Reported measurements

formula & method & refractive index \\
\hline
FeSO4(H2O)7 (at 589 nm, melanterite, single listed value) & experiment & 1.48 \\
CaNdAl3O7 (P-421m, at 589 nm, melilite type, in the basal plane) & experiment & 1.757 \\
LiNbO3 (at 589 nm, greatest principal value) & experiment & 2.3 \\
NaN(CN)2 (at 589 nm, least principal value) & experiment & 1.41 \\
CuI (at 589 nm, marshite) & experiment & 2.345 \\
Si3N4 (amorphous, at 1060 nm, 298 K) & experiment & 2 \\
GaN (P63mc, at 1240 nm, wurtzite) & experiment & 2.3 \\
Fe2(SO4)3(H2O)7 (at 589 nm, kornelite, natural mineral, least principal value) & experiment & 1.567 \\
Nb2O5 (film, at 550 nm, reactive low voltage ion plated, arc current 40 A, O2 pressure 20e-4 mbar) & experiment & 2.36 \\
Be(OH)2 (at 589 nm, middle principal value) & experiment & 1.544 \\
Na10Ca3(SO4)8(H2O)6 (at 589 nm, hydroglauberite, greatest principal value) & experiment & 1.5 \\
Ca2P2O7 (at 589 nm, along c) & experiment & 1.639 \\
NaAlSi3O8 (P-1, at 589 nm, albite, greatest principal value) & experiment & 1.538 \\
SiO2 (amorphous, film, plasma CVD film) & experiment & 1.49 \\
CaMg0.931Ti0.069Al0.137Si1.863O6 (at 589 nm, clinopyroxene, middle principal value) & experiment & 1.69 \\
RbAlSiO4 (at 589 nm, least principal value) & experiment & 1.526 \\
BeAl2O4 (at 589 nm, chrysoberyl, alexandrite variety, least principal value) & experiment & 1.746 \\
Na2Mg(SO4)2(H2O)4 (at 589 nm, astrakhanite, middle principal value) & experiment & 1.486 \\
(NH4)3PdSO3Cl3(H2O) (at 589 nm, along c) & experiment & 1.67 \\
RbH2AsO4 (at 546 nm, tetragonal, along c, 298 K) & experiment & 1.52 \\
As2S3 (amorphous) & experiment & 2.41 \\
NiSiF6(H2O)6 (at 656 nm, in the basal plane) & experiment & 1.3876 \\
Sb2S3 (film, visible) & experiment & 3 \\
ZnS (powder, pigment average) & experiment & 2.34 \\
BaB2O4 (R3c, at 532 nm, β, in the basal plane) & experiment & 1.6749 \\
SiO2 (amorphous, at 1500 nm, fused silica) & experiment & 1.4446 \\
Ba(UO2)4(PO4)2(OH)4(H2O)8 (Cmcm, at 589 nm, bergenite, middle principal value) & experiment & 1.69 \\
C (amorphous, film, at 2000 nm, ion-bombarded a-C, 72% sp3) & experiment & 2.27 \\
TiO2 (P42/mnm, at 589 nm, rutile, along c) & experiment & 2.92 \\
ZnSe (at 1000 nm, cubic) & experiment & 2.48 \\
GaSb (7e+16 carriers per cm³, at 1900 nm, p-type, 300 K) & experiment & 3.802 \\
Ca2Cu(B(OH)4)2(OH)4 (P-1, at 589 nm, henmilite, greatest principal value) & experiment & 1.615 \\